Values from experiment

- Ni (fcc, high-angle grain boundary): grain-boundary energy (measured) 0.866 J/m²
- W (general grain boundary, approximate, 1773 K): grain-boundary energy (measured) 1 J/m²
- Ni (general grain boundary): grain-boundary energy (measured) 0.69 J/m²
- Pt (disordered grain boundary): grain-boundary energy (measured) 1 J/m²
- Zn (general grain boundary): grain-boundary energy (measured) 0.34 J/m²
- TiO2 (polycrystal, grain-boundary excess enthalpy, nanocrystalline, 76 nm grains, high-pressure consolidated): grain-boundary energy (measured) 1.55 J/m²
- Pb (low-angle boundary, misorientation 12.00 deg): grain-boundary energy (measured) 0.149 J/m²
- Pt (coherent {111} twin boundary, in vacuum, 1353 K): grain-boundary energy (measured) 0.15 J/m²